Laboratory data

By experiment, one obtains for Li7Pb2 (hexagonal, X-ray density) a density of 4.59 g/cm³.
By experiment, one obtains for Na4CdGe2S7 (monoclinic, calculated from X-ray cell) a density of 2.905 g/cm³.